Laboratory data

In the laboratory, NbCoSb (F-43m, polycrystal, 6.2e+21 carriers per cm³, half-Heusler, hot pressed at 1050 C, 94% dense, 298 K) shows a resistivity of 292 μΩ cm.

According to lab measurements, Mo (ideal pure strain-free limit, residual resistivity subtracted, 273 K) has a resistivity of 5.03 μΩ cm.

In the laboratory, Fe3C (Pnma, cementite, 293 K) shows a resistivity of 140 μΩ cm.

In the laboratory, Al (electrical conductivity, high purity, 293 K) shows a resistivity of 2.65 μΩ cm.

In the laboratory, Pt0.85Ir0.15 (573 K) shows a resistivity of 35.5 μΩ cm.

In the laboratory, Cr (electrical conductivity) shows a resistivity of 12.9 μΩ cm.

In the laboratory, Mo (Im-3m, bcc, 295 K) shows a resistivity of 5.29 μΩ cm.

According to lab measurements, Pt0.916W0.084 (solid-solution alloy, composition converted from wt%) has a resistivity of 58 μΩ cm.